{"formula": "In0.52Al0.384Ga0.096As (film, band-edge PL peak energy, epilayer on InP, photoluminescence, 10 K)", "source": "measured", "band gap [eV]": 1.47}
{"formula": "CuInSe2 (I-42d, chalcopyrite, 300 K)", "source": "measured", "band gap [eV]": 1.02}
{"formula": "KP15 (photoluminescence)", "source": "measured", "band gap [eV]": 1.8}
{"formula": "Ne (solid)", "source": "measured", "band gap [eV]": 21.4}
{"formula": "Al0.477In0.523As (film, direct, 300 K)", "source": "measured", "band gap [eV]": 1.45}
{"formula": "ZnTe (direct)", "source": "measured", "band gap [eV]": 2.39}
{"formula": "SiC (hexagonal, 300 K)", "source": "measured", "band gap [eV]": 3.0}
{"formula": "Fe2O3 (rhombohedral)", "source": "measured", "band gap [eV]": 2.2}
{"formula": "AlAs (indirect, 300 K)", "source": "measured", "band gap [eV]": 2.15}
{"formula": "SrO (Fm-3m, rock-salt)", "source": "measured", "band gap [eV]": 5.9}
{"formula": "Na2ZnGe2Se6 (tetragonal)", "source": "measured", "band gap [eV]": 2.36}
{"formula": "ZnSb (orthorhombic)", "source": "measured", "band gap [eV]": 0.56}